{"formula": "MgO (microhardness)", "source": "experimental", "Vickers hardness [kgf/mm²]": 680}
{"formula": "Pt (annealed bulk, 298 K)", "source": "experimental", "Vickers hardness [kgf/mm²]": 37}
{"formula": "CoCrFeNi (polycrystal, arc-melted)", "source": "experimental", "Vickers hardness [kgf/mm²]": 136}
{"formula": "Mo0.417W0.583 (411 K)", "source": "experimental", "Vickers hardness [kgf/mm²]": 200}
{"formula": "TiO2 (rutile, natural mineral, mean of reported values)", "source": "experimental", "Vickers hardness [kgf/mm²]": 1050}
{"formula": "Fe80P20 (amorphous, 298 K)", "source": "experimental", "Vickers hardness [kgf/mm²]": 700}
{"formula": "Mo2N", "source": "experimental", "Vickers hardness [kgf/mm²]": 1700}
{"formula": "MnO (1073 K)", "source": "experimental", "Vickers hardness [kgf/mm²]": 45}
{"formula": "TiC", "source": "experimental", "Vickers hardness [kgf/mm²]": 2850}
{"formula": "NbC", "source": "experimental", "Vickers hardness [kgf/mm²]": 1960}
{"formula": "VB2", "source": "experimental", "Vickers hardness [kgf/mm²]": 2110}
{"formula": "Fe0.717Al0.283 (16 wt% Al, approximate)", "source": "experimental", "Vickers hardness [kgf/mm²]": 250}
{"formula": "FeAsS ((001) face, arsenopyrite, 100 g load)", "source": "experimental", "Vickers hardness [kgf/mm²]": 1080}
{"formula": "Si3N4 (ceramic, commercial dense grade N600A)", "source": "experimental", "Vickers hardness [kgf/mm²]": 1400}
{"formula": "Tb (P63/mmc, polycrystal, alpha, hcp)", "source": "experimental", "Vickers hardness [kgf/mm²]": 38}
{"formula": "Cr23C6", "source": "experimental", "Vickers hardness [kgf/mm²]": 1050}
{"formula": "WC ((0001) face, 50 kgf load)", "source": "experimental", "Vickers hardness [kgf/mm²]": 2200}
{"formula": "Ca10(PO4)6(OH)2 (ceramic, hydroxyapatite, sintered, >99.2%)", "source": "experimental", "Vickers hardness [kgf/mm²]": 600}
{"formula": "Ni (film, electrodeposited coating, 100 g load)", "source": "experimental", "Vickers hardness [kgf/mm²]": 226}
{"formula": "ZrO2 (873 K)", "source": "experimental", "Vickers hardness [kgf/mm²]": 400}
{"formula": "Mo0.9889Os0.0111 (186 K)", "source": "experimental", "Vickers hardness [kgf/mm²]": 237}
{"formula": "TiC (fcc metal sublattice)", "source": "experimental", "Vickers hardness [kgf/mm²]": 2850}
{"formula": "NH4ClO4 (solid, approximate, crystals fracture easily)", "source": "experimental", "Vickers hardness [kgf/mm²]": 13}
{"formula": "Mg2Ca (293 K)", "source": "experimental", "Vickers hardness [kgf/mm²]": 149}